Measured properties

compound & method & refractive index \\
\hline
LiAl5O8 (at 589 nm, zeta alumina, cubic) & experiment & 1.735 \\
GaAs (wavelength not stated; laser waveguide layer) & experiment & 3.6 \\
ZnO (P63mc, at 589 nm, zincite, natural gem-quality mineral, trace Mn, along c) & experiment & 2.029 \\
Cr5Si3 (film, at 12398 nm, polycrystalline film) & experiment & 8.613 \\
CaMnSi2O6 (at 589 nm, johannsenite, greatest principal value) & experiment & 1.738 \\
CaCO3 (R-3c, at 800 nm, calcite, along c) & experiment & 1.4821 \\
AgCl (cubic, 293 K) & experiment & 2.071 \\
Na0.227Ca0.763K0.01Al1.763Si2.237O8 (at 589 nm, bytownite, natural, greatest principal value) & experiment & 1.5754 \\
GaP (film, at 650 nm) & experiment & 3.29 \\
Al (film, at 400 nm, thick annealed film) & experiment & 0.4 \\
BaCrO4 (Pnma, at 589 nm, least principal value) & experiment & 1.81 \\
H2O (at 589 nm, hexagonal ice, higher of the two principal indices) & experiment & 1.3104 \\
Ca4(PO4)2O (at 589 nm, hilgenstockite, least principal value) & experiment & 1.643 \\
Be (at 11000 nm) & experiment & 11.9 \\
(NH4)2Mn(SO4)2(H2O)6 (at 670.8 nm, greatest principal value, 298 K) & experiment & 1.4882 \\
Al(OH)3 (at 589 nm, greatest principal value) & experiment & 1.587 \\
BeO (at 1064 nm, along c) & experiment & 1.7204 \\
MgF2 (at 1500 nm, in the basal plane) & experiment & 1.372 \\
Rb2SeO4 (at 589 nm, greatest principal value, 298 K) & experiment & 1.5582 \\
SnO2 (at 589 nm) & experiment & 2 \\
CaHPO4 (P-1, at 589 nm, monetite, least principal value) & experiment & 1.6 \\
In0.44Sn0.03O0.53 (amorphous, film, at 1120 nm, 200 nm film, UV-assisted PLD) & experiment & 1.5 \\
NaVO3(H2O)2 (P21/c, at 589 nm, munirite, middle principal value) & experiment & 1.756 \\
MgAl2O4 (median index) & experiment & 1.72 \\
FeO(OH) (at 589 nm, γ, lepidocrocite, single mean value for anisotropic crystal) & experiment & 2.2 \\
(NH4)2Mg(SO4)2(H2O)6 (at 589 nm, boussingaulite, middle principal value) & experiment & 1.473 \\
FeZr(PO4)2(H2O)4 (P21/c, at 589 nm, mahlmoodite, ordinary index, optically uniaxial, in the basal plane) & experiment & 1.652 \\
Y4Al(SiO4)2(OH)2F5 (P1, at 589 nm, kuliokite-(Y), greatest principal value) & experiment & 1.703 \\
Mn (at 414 nm) & experiment & 1.39 \\
Mg5(SiO4)2F2 (at 589 nm, chondrodite, least principal value) & experiment & 1.582 \\
Na2Al2Si3O10(H2O)2 (at 589 nm, natrolite, greatest principal value) & experiment & 1.491 \\
MnAl2Si2O6(OH)4 (at 589 nm, carpholite, single listed index) & experiment & 1.628 \\